Measured properties

Measurements on AuAl2 (cubic) yield a unit cell of a = 6.012 Å.
By experiment, one obtains for Cr(NH3)5(H2O)(ClO4)3 a unit cell of a = 11.47 Å.
By experiment, one obtains for NdCo12B6 (R-3m, SrNi12B6 type, 298 K) a unit cell of c = 7.476 Å.
By experiment, one obtains for TlBa2CuO5 (P4/mmm, ceramic, 1021, tetragonal, 298 K) a unit cell of a = 3.869 Å, c = 9.694 Å.
By experiment, one obtains for K2RhF6 (trigonal) a unit cell of a = 5.74 Å, c = 4.65 Å.
By experiment, one obtains for BaCeO3 (powder, orthorhombically distorted perovskite, pseudocubic cell parameter) a unit cell of a = 4.377 Å.
By experiment, one obtains for SrB4O7 (orthorhombic) a unit cell of a = 4.426 Å, b = 10.707 Å, c = 4.234 Å.
Measurements on PbSeO4 (monoclinic) yield a unit cell of a = 7.154 Å, b = 7.407 Å, c = 6.954 Å.
Measurements on Ca(OH)2 (portlandite) yield a unit cell of a = 3.592 Å, c = 4.906 Å.
By experiment, one obtains for Pb5Fe2(VO4)2O4 (heyite) a unit cell of a = 8.91 Å, b = 6.017 Å, c = 7.734 Å.
Measurements on PtSi (orthorhombic) yield a unit cell of a = 5.59 Å, b = 3.603 Å, c = 5.932 Å.
Measurements on Bi2Mo2O9 yield a unit cell of a = 11.972 Å, b = 10.813 Å, c = 11.899 Å.